Measured properties

- SiO2 (amorphous, silica glass, molecular diffusion, from two measurements, for O2): activation energy of diffusion (measured) 1.172 eV
- GaP (for Zn, 973 to 1573 K): activation energy of diffusion (measured) 2.1 eV